Fe (673 K) by measurement -> density 7750 kg/m³
Cu2Mg2(OH)6(CO3)(H2O)2 (C2/c, callaghanite) by measurement -> density 2710 kg/m³
SrTiO3 by measurement -> density 5120 kg/m³
Fe (at STP) by measurement -> density 7870 kg/m³
FePt (fcc) by measurement -> density 15200 kg/m³
Zn (rolled) by measurement -> density 7140 kg/m³
Ar (solid, solid at low temperature) by measurement -> density 1660 kg/m³
Pb2SiO4 (P2/m) by measurement -> density 7600 kg/m³
B (representative value) by measurement -> density 2300 kg/m³
Ce (300 K) by measurement -> density 6860 kg/m³
Ti (at STP) by measurement -> density 4500 kg/m³
FeCo by measurement -> density 8030 kg/m³
Cu (typical approximate value) by measurement -> density 8930 kg/m³
Kr (solid, 117 K) by measurement -> density 2820 kg/m³
Sb (800 K) by measurement -> density 6570 kg/m³
H2O (ice, 248 K) by measurement -> density 921 kg/m³